formula & method & Curie temperature [K] \\
\hline
MnFe0.6Ga1.4O4 (spinel) & experiment & 197 \\
La0.67Ba0.33Mn0.9Sn0.1O3 & experiment & 325 \\
Fe3Pt (Pm-3m, Cu3Au type, atomically ordered) & experiment & 400 \\
Tb0.4Dy0.6Al2 (in 19 kOe field) & experiment & 94 \\
AlC1.1Fe3 (antiperovskite, approximate) & experiment & 292 \\
CoPt & experiment & 840 \\
Pt2F6 & experiment & 16 \\
Co1.4Zn0.6TiO4 (Fd-3m, ceramic, spinel) & experiment & 31 \\
La0.74Pb0.26MnO3 (second of two determination methods) & experiment & 318.5 \\
Ni (Fm-3m, fcc) & experiment & 636 \\
LuFe3 & experiment & 529 \\
TmFe10V2 (I4/mmm, ThMn12 type) & experiment & 496 \\
VBO3 (R-3c, calcite type) & experiment & 32.5 \\
Co1.2Zn0.8TiO4 (Fd-3m, ceramic, spinel) & experiment & 30 \\
NiMnO3 (layered form with MnO5 square pyramids and NiO6 octahedra) & experiment & 111 \\
(Pd0.975Ag0.025)0.99Fe0.01 (polycrystal) & experiment & 29.9 \\